Measured properties

composition & method & heat capacity [cal/(mol K)] \\
\hline
Li2O (298 K) & experiment & 13 \\
S (alpha, 298.15 K) & experiment & 5.4 \\
Ce2(SO4)3 (mean over range, 273 to 373 K) & experiment & 66 \\
Na2S2O3(H2O)5 (273 to 307 K) & experiment & 86 \\
CeBr3 (298 K) & experiment & 24 \\
Cs (298 to 301.8 K) & experiment & 7.5 \\
ThO2 (mean value over a temperature interval, 298 K) & experiment & 16 \\
KBr & experiment & 12 \\
B (crystalline, 298.16 K) & experiment & 2.6 \\
Zr(SO4)2 (298.15 K) & experiment & 41 \\
HgO (mean value over a temperature interval, 296 K) & experiment & 11 \\
Sn (II) & experiment & 6.2 \\
ThN (293 K) & experiment & 11 \\
Cs2UO4 (298 K) & experiment & 36 \\
Cr (Im-3m, bcc) & experiment & 5.5 \\
AlN (298 K) & experiment & 7.8 \\